Si (n-type, phosphorus-doped, sample with grain boundaries and dislocations, with Au) | measured | Schottky barrier for electrons 0.75 eV
Si ((100) face, emitter diode of spin-valve transistor, with Pt, 290 K) | measured | Schottky barrier for electrons 0.87 eV
Ta2O5 (film, gas-anodized oxide, with Ta, 298 K) | measured | Schottky barrier for electrons 1.1 eV
Si ((111) face, type-A epitaxial interface, n-type, laterally homogeneous, with NiSi2, 298 K) | measured | Schottky barrier for electrons 0.66 eV
CdTe (with Ag, 300 K) | measured | Schottky barrier for electrons 0.81 eV
SiC (P63mc, (0001) face, 4H, not annealed, with Ta) | measured | Schottky barrier for electrons 1.1 eV
SiO2 (amorphous, film, metal Fermi level to SiO2 conduction band edge, with Ag) | measured | Schottky barrier for electrons 4.2 eV
Si ((111) face, n-type, with Cr) | measured | Schottky barrier for electrons 0.55 eV
GaAs ((111) face, n-type, CE surface, with Ag, 300 K) | measured | Schottky barrier for electrons 0.94 eV
ZrO2 (film, passive or anodic film on its parent metal, in electrolyte, with Zr) | measured | Schottky barrier for electrons 1.8 eV
Si (n-type, highest reported value, with MoSi2) | measured | Schottky barrier for electrons 0.69 eV
SiC (P63mc, 6H, with Au) | measured | Schottky barrier for electrons 1.4 eV
Si (n-type Si, with Cr) | measured | Schottky barrier for electrons 0.6 eV
CuInS2 (effective barrier height, with Au) | measured | Schottky barrier for electrons 0.83 eV
GaN (film, 7.1e+15 carriers per cm³, n-type, 50 um diode, ideality factor 1.00, with Ni) | measured | Schottky barrier for electrons 0.91 eV
SiO2 (amorphous, film, zero oxide field, with Mg) | measured | Schottky barrier for electrons 2.25 eV
SiO2 (amorphous, film, thermal oxide on (100) Si, with Cu) | measured | Schottky barrier for electrons 3.85 eV
GaAs ((110) face, n-type, CE surface, with Au, 300 K) | measured | Schottky barrier for electrons 0.91 eV
GaP (with Pt) | measured | Schottky barrier for electrons 1.52 eV
Al0.09Ga0.91N (film, Ni/Au contact, annealed at 500 C, apparent barrier, ideality factor 1.66, with Ni) | measured | Schottky barrier for electrons 0.948 eV
Al0.15Ga0.85N (film, 1e+17 carriers per cm³, n-type, MOVPE epilayer, with Ni) | measured | Schottky barrier for electrons 1.26 eV
GaAs ((100) face, n-type, with Dy) | measured | Schottky barrier for electrons 0.85 eV
GaAs (n-type; average where reported values spread, with Al, 300 K) | measured | Schottky barrier for electrons 0.93 eV
SiC (P63mc, (0001) face, 6H, n-type, Si-face, with Cu, 298 K) | measured | Schottky barrier for electrons 1.2 eV
GaAs (as-deposited or annealed below 600 C, approximate, with Mo) | measured | Schottky barrier for electrons 0.95 eV
Si (lightly doped n-type, with Be) | measured | Schottky barrier for electrons 0.75 eV
Si ((111) face, n-type, H-terminated surface, liquid Hg contact, with Hg) | measured | Schottky barrier for electrons 0.3 eV
GaSb (n-type; average where reported values spread, with Au, 300 K) | measured | Schottky barrier for electrons 0.61 eV
GaN (film, 8e+16 carriers per cm³, effective barrier, average, approximate, additional (NH4)2S treatment, with Pt) | measured | Schottky barrier for electrons 0.83 eV
InP ((110) face, n-type, chemically etched surface, with Cu, 300 K) | measured | Schottky barrier for electrons 0.44 eV
GaAs ((110) face, in situ cleaved, n-type, with Al) | measured | Schottky barrier for electrons 0.62 eV
InP ((110) face, n-type, chemically etched surface, with Ag, 300 K) | measured | Schottky barrier for electrons 0.49 eV